Laboratory data

NH4HSO4 (between modifications II and III, 430 K) by measurement -> transition pressure 0.39 GPa
InSb (F-43m, zincblende, to orthorhombic Immm phase P3, approximate, P3 recrystallizes to P4 with time, 298 K) by measurement -> transition pressure 2.1 GPa
Pb (Fm-3m, fcc, to hcp; lower stability limit of new phase, 298 K) by measurement -> transition pressure 14 GPa
AgInSe2 (chalcopyrite, to disordered NaCl structure, 300 K) by measurement -> transition pressure 2.4 GPa
MgH2 (Pca21, δ, to cotunnite structure, Pnma) by measurement -> transition pressure 17 GPa
InAs (F-43m, zincblende, to NaCl structure) by measurement -> transition pressure 7.6 GPa
CdSe (ZnS type, to NaCl or NiAs type (coordination 4 to 6)) by measurement -> transition pressure 2 GPa
FeSiO3 (P21/c, polycrystal, clinoferrosilite P21/c, to C2/c high-density clinopyroxene, reversible) by measurement -> transition pressure 1.9 GPa
YbGa2 (P63/mmc, CaIn2 type, to hP3-UHg2 type, 298 K) by measurement -> transition pressure 22 GPa
ZnS (metallization) by measurement -> transition pressure 15 GPa
Dy (kink in shock Hugoniot, second-order electronic transition, not structural, shock-heated) by measurement -> transition pressure 54 GPa
AlN (P63mc, wurtzite, to NaCl structure (tentative)) by measurement -> transition pressure 21 GPa
Si3N4 (β, to γ cubic spinel structure, approximate) by measurement -> transition pressure 15 GPa
Ti (to gamma, 300 K) by measurement -> transition pressure 110 GPa
H2O (ice I, to ice III, 238.15 K) by measurement -> transition pressure 0.21 GPa
AgNO3 (II-III phase boundary, 273 K) by measurement -> transition pressure 3.1 GPa
BiFeO3 (rhombohedral, to unspecified high-pressure phase, from gap change) by measurement -> transition pressure 3.4 GPa
Ce (oC4-Ce, to tI2-Ce) by measurement -> transition pressure 12 GPa
ZrW2O8 (cubic, to orthorhombic, irreversible) by measurement -> transition pressure 0.21 GPa
CaCO3 (calcite I, to calcite II) by measurement -> transition pressure 1.5 GPa
SiO2 (coesite, to stishovite, 1273 K) by measurement -> transition pressure 8.7 GPa
BaWO4 (I41/a, scheelite, to monoclinic fergusonite structure, 298 K) by measurement -> transition pressure 7 GPa
AlAs (F-43m, film, zincblende, to opaque high-pressure beta phase, on increasing pressure, 298 K) by measurement -> transition pressure 12 GPa
Ge (semiconducting, to metallic phase) by measurement -> transition pressure 10 GPa
SrSiO3 (pseudowollastonite, to walstromite structure, approximate) by measurement -> transition pressure 4 GPa
ZrW2O8 (P213, α, to orthorhombic γ phase, onset on compression, complete at 0.42 GPa) by measurement -> transition pressure 0.21 GPa
Fe0.92O (Fm-3m, powder, NaCl-type cubic (B1), to rhombohedral, hydrostatic (neon medium), 500 K) by measurement -> transition pressure 31 GPa
Ba (I, to Ba II) by measurement -> transition pressure 5.3 GPa
FeO (cubic, to rhombohedral structure, approximate, 298 K) by measurement -> transition pressure 12 GPa
Y2O3 (C2/m, B-type, to A-type trigonal, approximate, in C-B-A sequence) by measurement -> transition pressure 19 GPa
H2O (ice Ih, to ice III, increasing pressure, 253 K) by measurement -> transition pressure 0.2 GPa
TmSe0.32Te0.68 (semiconductor to metal transition) by measurement -> transition pressure 1.4 GPa